ZnO (P63mc, ceramic, wurtzite, A1, Mn-doped (1% and higher), 298 K) by measurement -> zone-centre TO phonon 378.7 cm⁻¹
TlBr (Pm-3m, CsCl type) by measurement -> zone-centre TO phonon 43 cm⁻¹